Experimental results

When Kr (fcc) is measured, the unit cell is a = 5.72 Å.
When NaFe(SO4)2 (monoclinic) is measured, the unit cell is a = 8.02 Å, b = 5.14 Å, c = 7.18 Å.
When Nd2Te4O11 is measured, the unit cell is a = 12.63 Å, b = 5.2 Å, c = 16.28 Å.
When BaAl2Si2O8 (paracelsian, 298 K) is measured, the unit cell is a = 8.58 Å, b = 9.58 Å, c = 9.08 Å.
Researchers measured Pd2Sn (orthorhombic) and found that its unit cell is a = 8.11 Å, b = 5.66 Å.
Researchers measured Pd1.6Mo6S8 (R-3, rhombohedral, hexagonal axes) and found that its unit cell is a = 9.3 Å, c = 10.68 Å.
Researchers measured Cu31Sn8 (Cu5Zn8 type) and found that its unit cell is a = 17.91 Å.
Researchers measured Cu0.831Mn0.169 (Cu-phase solid solution) and found that its unit cell is a = 3.67 Å.
Researchers measured MgGeN2 (wurtzite-related) and found that its unit cell is a = 5.49 Å, b = 6.61 Å, c = 5.17 Å.
Researchers measured Cs2Te4O12 (R-3m) and found that its unit cell is a = 7.29 Å, c = 18.33 Å.
Researchers measured NH3OHCl and found that its unit cell is a = 6.95 Å, b = 5.95 Å, c = 7.27 Å.
When Pb4(VO2)2(SeO3)4(Se2O5) (orthorhombic) is measured, the unit cell is a = 25.03 Å, b = 12.21 Å, c = 13.02 Å.